RhV3
Band gap: 0 eV

Ti2Rh
Band gap: 0 eV